Measured properties

PrBaCoFeO5 (double perovskite, oxygen content 5+delta) by measurement -> linear thermal expansion coefficient 21 10⁻⁶/K
Mo (bcc, 293 to 373 K) by measurement -> linear thermal expansion coefficient 4.9 10⁻⁶/K
TiC (Fm-3m, NaCl type) by measurement -> linear thermal expansion coefficient 7.4 10⁻⁶/K
W (bcc) by measurement -> linear thermal expansion coefficient 4.32 10⁻⁶/K
CdTe (873 K) by measurement -> linear thermal expansion coefficient 5.9 10⁻⁶/K
La3Ga5SiO14 (langasite, along c, 298 K) by measurement -> linear thermal expansion coefficient 3.49 10⁻⁶/K
Ag (100 K) by measurement -> linear thermal expansion coefficient 14.2 10⁻⁶/K
EuTe (Fm-3m) by measurement -> linear thermal expansion coefficient 13.6 10⁻⁶/K
SiO2 (amorphous, fused silica, 460 K) by measurement -> linear thermal expansion coefficient 0.63 10⁻⁶/K
Rb6C60 (powder) by measurement -> linear thermal expansion coefficient 24 10⁻⁶/K
FeTiO3 (R-3, ilmenite, along c, 300 K) by measurement -> linear thermal expansion coefficient 7.6 10⁻⁶/K
Al (700 K) by measurement -> linear thermal expansion coefficient 30.7 10⁻⁶/K